Experiments find that Ti (α, 298 K) has a heat capacity of 25.22 J/(mol K).
Experiments find that AlNH4(SO4)2(H2O)12 (298 K) has a heat capacity of 683 J/(mol K).
Experiment gives V2O3 (R-3c, corundum, 298.15 K) a heat capacity of 104.96 J/(mol K).
Experiments find that CaF2 (273 K) has a heat capacity of 66.64 J/(mol K).
Experiments find that Pt (Fm-3m, fcc, 298 K) has a heat capacity of 25.86 J/(mol K).
Experiments find that ZnSe (cubic) has a heat capacity of 49 J/(mol K).
Experiment gives Hg2Cl2 (298 K) a heat capacity of 101.6 J/(mol K).
Experiments find that W (293 K) has a heat capacity of 25.4 J/(mol K).